Values from experiment

Experiments find that Li2Si2O5 has a heat of fusion of 53.806 kJ/mol.
Experiments find that CaF2 (β) has a heat of fusion of 30 kJ/mol.